Laboratory data

## ZnO (donor, bond-centred hydrogen, for H)
Experimental results
defect level below the conduction band: 53 meV

## Al0.45Ga0.55As (film, deep donor (DX centre), apparent ionisation energy, LPE, for Sn)
Experimental results
defect level below the conduction band: 130 meV

## ZnSe (donor, cation site, for Al)
Experimental results
defect level below the conduction band: 26 meV

## Si (shallow donor, for As)
Experimental results
defect level below the conduction band: 53 meV